| composition | transition pressure [kbar], experimental |
|---|---|
| SmS (black, to gold intermediate-valence phase, approximate, 298 K) | 6 |
| Pb (pressure calibration fixed point, 298 K) | 130 |
| Cs (II, to Cs III, 298 K) | 42.5 |
| Se (to metallic structure, approximate, 298 K) | 120 |
| Pr (dhcp, to fcc, 298 K) | 40 |
| CeAl2 (to collapsed alpha-Ce type phase, approximate) | 60 |
| ZnSiO3 (clinopyroxene, to ilmenite structure, 1273 K) | 120 |
| AlSb (to NaCl structure) | 83 |
| PbS (second transition, from intermediate high-pressure phase) | 215 |
| BaF2 (Fm-3m, fluorite, to orthorhombic alpha-PbCl2 structure, 295 K) | 18 |
| ZnSe (on up-stroke) | 137 |
| SnTe (Fm-3m, NaCl type, onset, to orthorhombic SnS type, hydrostatic, wide two-phase region) | 16 |
| CeAl2 (γ-Ce-like to α-Ce-like state, approximate) | 70 |
| NiSO4 (I, to NiSO4 II, read from phase diagram, 593 K) | 25 |
| ZnS (on increasing pressure) | 162 |
| H2O (ice VI, to ice VII, at triple point with liquid, 354.75 K) | 22 |
| Ge (shock stress, first transition, along [100]) | 117 |
| GaAs (increasing pressure) | 180 |
| SmS (Fm-3m, rocksalt, to metallic rocksalt phase, 298 K) | 6.5 |
| SmS (Fm-3m, NaCl type, semiconductor to collapsed metallic phase, also NaCl structure, 298 K) | 6.5 |
| CsMnCl3 (9R, to 6H, 973 K) | 10 |
| MnSiO3 (to garnet, approximate, high-temperature synthesis) | 100 |
| PbO2 (β, to orthorhombic high-pressure phase, 298 K) | 10 |
| CsNiF3 (2H, to 9R, 973 K) | 3 |